- Si (neutral defect component, equilibrium, for Sb): diffusion prefactor D0 (experimental) 0.214 cm²/s
- Si (for In): diffusion prefactor D0 (experimental) 0.785 cm²/s
- Si (low dopant concentration, for As, 1373 to 1623 K): diffusion prefactor D0 (experimental) 68.5 cm²/s
- Al0.98Ag0.02 (chemical interdiffusion coefficient, for Ag, 773 to 868 K): diffusion prefactor D0 (experimental) 0.55 cm²/s
- MgO (for Mg, 1273 to 2673 K): diffusion prefactor D0 (experimental) 0.000419 cm²/s
- KCl (vacancy-pair contribution only, for Cl): diffusion prefactor D0 (experimental) 5150 cm²/s
- KCl (for H2O, 453 to 973 K): diffusion prefactor D0 (experimental) 62 cm²/s
- Pb (for Zn, 453 to 573 K): diffusion prefactor D0 (experimental) 0.0165 cm²/s
- NaCl (intrinsic region, for Na, 833 to 993 K): diffusion prefactor D0 (experimental) 3.2 cm²/s
- Al0.9980Si0.0020 (polycrystal, for Zn, 673 to 837 K): diffusion prefactor D0 (experimental) 0.29 cm²/s
- In (face-centred tetragonal, for In, 323 to 423 K): diffusion prefactor D0 (experimental) 1.02 cm²/s
- GaAs (fast component, bulk region, for Ag, 773 to 1433 K): diffusion prefactor D0 (experimental) 0.0004 cm²/s
- Zr (Im-3m, polycrystal, β, for Nb, 1167 to 1433 K): diffusion prefactor D0 (experimental) 0.000123 cm²/s
- Si (amorphous, film, undoped a-Si:H, 14.3 at.% H, for H): diffusion prefactor D0 (experimental) 0.011 cm²/s
- Si (for Si): diffusion prefactor D0 (experimental) 530 cm²/s
- CdTe (saturated Cd pressure, for Cd, 923 to 1173 K): diffusion prefactor D0 (experimental) 326 cm²/s
- U (β, chemical diffusion, for Xe, 973 to 1023 K): diffusion prefactor D0 (experimental) 9e-07 cm²/s
- GaAs (F-43m, zinc blende, for S, 1273 to 1473 K): diffusion prefactor D0 (experimental) 4000 cm²/s
- Ni (fcc, monovacancy term of two-exponential fit, for Ni): diffusion prefactor D0 (experimental) 0.92 cm²/s
- PbTe (in vacuum, for Te, 773 to 1073 K): diffusion prefactor D0 (experimental) 2.7e-06 cm²/s
- Co (self-diffusion, 99.9+% Co, for Co): diffusion prefactor D0 (experimental) 0.83 cm²/s
- AgCl (for Na, 453 to 573 K): diffusion prefactor D0 (experimental) 8.81 cm²/s
- Ti (for Zr, 1193 to 1773 K): diffusion prefactor D0 (experimental) 0.0047 cm²/s
- Ge (electronically intrinsic, for In, 823 to 1173 K): diffusion prefactor D0 (experimental) 5120 cm²/s
- Au (interdiffusion, 0-8.77 at.% Ag, for Ag, 1079 to 1290 K): diffusion prefactor D0 (experimental) 0.0242 cm²/s
- Ta (bcc, monovacancy term of two-exponential fit, for Ta): diffusion prefactor D0 (experimental) 0.018 cm²/s
- In (single crystals and polycrystals, for In, 323 to 433 K): diffusion prefactor D0 (experimental) 1.02 cm²/s
- Al (for Si, 753 to 893 K): diffusion prefactor D0 (experimental) 2 cm²/s
- Zn0.998Cu0.002 (for Zn, in the basal plane): diffusion prefactor D0 (experimental) 3.2 cm²/s
- Ce (polycrystal, γ, for Ag, 853 to 968 K): diffusion prefactor D0 (experimental) 0.025 cm²/s
- CsCl (for Cs, 553 to 733 K): diffusion prefactor D0 (experimental) 24 cm²/s
- Fe0.1Ni0.9 (polycrystal, chemical interdiffusion coefficient, for Ni, 1193 to 1573 K): diffusion prefactor D0 (experimental) 3.11 cm²/s